Values from experiment

## Ga2O3(H2O) (orthorhombic, single value)
Experimental results
refractive index: 1.8

## NH4MgPO4(H2O)6 (struvite, red light, middle principal value)
Experimental results
refractive index: 1.5

## ZnTe (at 590 nm, zincblende)
Experimental results
refractive index: 3.1

## Ta2O5 (amorphous, film, at 1064 nm, ion beam sputtered, Grand Coater)
Experimental results
refractive index: 2

## Fe3(SO4)4(H2O)22 (at 589 nm, bilinite, middle principal value)
Experimental results
refractive index: 1.5

## CoCl2(H2O)6 (at 589 nm, albrittonite, middle principal value)
Experimental results
refractive index: 1.6

## SiO2 (amorphous, film, at 500 nm, magnetron sputtered)
Experimental results
refractive index: 1.5

## CaZn2(PO4)2(H2O)2 (at 589 nm, scholzite, least principal value)
Experimental results
refractive index: 1.6

## KAlSiO4 (at 589 nm, least principal value)
Experimental results
refractive index: 1.5

## SiO2 (at 1529.61 nm, α-quartz, along c, 291 K)
Experimental results
refractive index: 1.5

## Si (at 1000 nm, 298 K)
Experimental results
refractive index: 3.5

## Nd0.05Y0.95Al3(BO3)4 (at 1318 nm, in the basal plane)
Experimental results
refractive index: 1.8

## KGd(SO4)2(H2O) (at 589 nm, middle principal value)
Experimental results
refractive index: 1.6

## As2Se3 (amorphous, film, at 1240 nm, as evaporated)
Experimental results
refractive index: 2.8

## TiO2 (P42/mnm, film, rutile, evaporated Ti oxidised in air at 420 C)
Experimental results
refractive index: 2.8

## GaP (at 540 nm)
Experimental results
refractive index: 3.5

## SiO2 (at 656.3 nm, quartz, in the basal plane, 291 K)
Experimental results
refractive index: 1.5

## SiO (film, approximate, at midpoint of transparency range)
Experimental results
refractive index: 1.9

## Ca2Al2.86Fe0.14Si3O13H (Pnma, at 589 nm, zoisite, natural, minor impurities, middle principal value)
Experimental results
refractive index: 1.7

## Fe3(PO4)2(H2O)8 (at 589 nm, vivianite, fresh, unoxidised, least principal value)
Experimental results
refractive index: 1.6

## KHCO3 (P21/c, at 589 nm, kalicinite, greatest principal value)
Experimental results
refractive index: 1.6

## SrSO4 (at 589 nm, greatest principal value)
Experimental results
refractive index: 1.6

## CaSO4 (at 589 nm, anhydrite, single listed index)
Experimental results
refractive index: 1.6

## CaB3O3(OH)5(H2O)4 (P21/c, at 589 nm, inyoite, least principal value)
Experimental results
refractive index: 1.5